{"formula": "Tl4CrI6", "source": "experimental", "Néel temperature [K]": 2.7}
{"formula": "Co(NH4)2(SO4)2(H2O)6 (monoclinic)", "source": "experimental", "Néel temperature [K]": 0.084}
{"formula": "Ho (onset of screw structure)", "source": "experimental", "Néel temperature [K]": 133}
{"formula": "La2CuO4 (stoichiometric)", "source": "experimental", "Néel temperature [K]": 317}
{"formula": "Cr0.997Ru0.003", "source": "experimental", "Néel temperature [K]": 385}
{"formula": "UP0.75Se0.25", "source": "experimental", "Néel temperature [K]": 93}
{"formula": "Li3Ni2SbO6", "source": "experimental", "Néel temperature [K]": 14}
{"formula": "La2CuO4 (highest among samples of varied oxygen content)", "source": "experimental", "Néel temperature [K]": 300}